Values from experiment

In the laboratory, CaCO3 (calcite, in the basal plane) shows a static permittivity of 8.78.

In the laboratory, BaBi2Ta2O9 (film, orthorhombic layered perovskite, solution-deposited on Pt, no excess Bi, annealed at 750 C) shows a static permittivity of 130.1.

In the laboratory, ZnO shows a static permittivity of 8.66.

According to lab measurements, SiC (6H, along c) has a static permittivity of 10.3.

According to lab measurements, LiNbO3 (36° Y-cut transducer plate, along 36° rotated Y) has a static permittivity of 38.6.

According to lab measurements, AlN has a static permittivity of 8.1.

In the laboratory, (Bi0.5Na0.5TiO3)0.91(BaTi0.942Zr0.058O3)0.09 (at 1 kHz) shows a static permittivity of 881.

In the laboratory, CaTi0.4Mg0.2Nb0.4O3 (ceramic, microwave frequency) shows a static permittivity of 47.